Experimental results

Researchers measured PH3 (triple point) and found that its melting point is -133.8 °C.
Researchers measured SnCl2 and found that its melting point is 249 °C.
When ZnS (P63mc, wurtzite) is measured, the melting point is 1700 °C.
When Eu2O3 is measured, the melting point is 2395 °C.
Researchers measured Y (approximate) and found that its melting point is 1500 °C.
When K2S2 is measured, the melting point is 470 °C.
Researchers measured PbCrO4 (monoclinic) and found that its melting point is 844 °C.
Researchers measured Zr5Si3 (incongruent (peritectic)) and found that its melting point is 2210 °C.
Researchers measured PbBr2 (PbCl2 structure) and found that its melting point is 373 °C.
When MoAl is measured, the melting point is 1700 °C.
When K3TiCl6 is measured, the melting point is 783 °C.
When Ni5P2 is measured, the melting point is 1175 °C.